{"formula": "C (Fd-3m, diamond, acceptor, for B)", "source": "measured", "defect level above the valence band [eV]": 0.35}
{"formula": "Si (for Tl)", "source": "measured", "defect level above the valence band [eV]": 0.246}
{"formula": "GaAs (single acceptor, (-/0) transition, Cu on Ga site with interstitial Li, for Cu-Li complex)", "source": "measured", "defect level above the valence band [eV]": 0.11}
{"formula": "Si (+/0 transition, 3 MeV proton irradiated, for divacancy)", "source": "measured", "defect level above the valence band [eV]": 0.154}
{"formula": "SiC (R3m, 15R, acceptor, one of several inequivalent sites, for Ga)", "source": "measured", "defect level above the valence band [eV]": 0.32}
{"formula": "GaAs (acceptor, substitutional, for Cu)", "source": "measured", "defect level above the valence band [eV]": 0.44}
{"formula": "GaN (C on N site with O on N site, yellow luminescence band (2.2 eV), for C-O complex)", "source": "measured", "defect level above the valence band [eV]": 0.86}
{"formula": "CdSe (acceptor (-/0), substitutional on cation site, for Ni)", "source": "measured", "defect level above the valence band [eV]": 1.81}